Experiment gives Ga2Te3 (F-43m, zinc blende) a unit cell of a = 5.87 Å.

Experiment gives U3O8 (P-3, high-temperature hexagonal, high-temperature form, on heating orthorhombic U3O8 to 445-600 C) a unit cell of a = 6.815 Å, c = 4.136 Å.

Experiments find that YPO4 (I41/amd, xenotime (zircon type), approximate, rounded value) has a unit cell of a = 6.9 Å, c = 6 Å.

Experiment gives Bi2Ga4O9 (powder, mullite-type) a unit cell of a = 7.923 Å, b = 8.29 Å, c = 5.889 Å.